Experimental results

Experiment gives AlN (Debye fit to Cp over wide temperature range, calorimetric) a Debye temperature of 1000 K.
Experiment gives Ba4Na2Ge25 (type-IX clathrate, calorimetric) a Debye temperature of 250 K.